Reported measurements

Q: What density has been measured for ZnSO4(H2O)7 (293 K)?
A: 2 g/cm³.

Task: give the experimental result for Ni3B2.
Answer: density 7.5 g/cm³

Task: give the experimental result for Si (fc cubic, 293 K).
Answer: density 2.3 g/cm³

Task: give the experimental result for Na4Li5(BO3)3 (C2/c, X-ray density).
Answer: density 2.4 g/cm³

Q: What density has been measured for AgI (α, hexagonal, 293 K)?
A: 5.7 g/cm³.

Task: give the experimental result for USi3.
Answer: density 8.3 g/cm³

Task: give the experimental result for Ho (P63/mmc, hcp, 298 K).
Answer: density 8.8 g/cm³

Task: give the experimental result for PbO2 (α).
Answer: density 9.7 g/cm³

Q: What density has been measured for GaSe?
A: 5 g/cm³.

Task: give the experimental result for Al2SiO5 (kyanite, 293 K).
Answer: density 3.7 g/cm³

Task: give the experimental result for K3Bi (P63/mmc, Na3As type).
Answer: density 3 g/cm³

Q: What density has been measured for WC (hexagonal, theoretical)?
A: 16 g/cm³.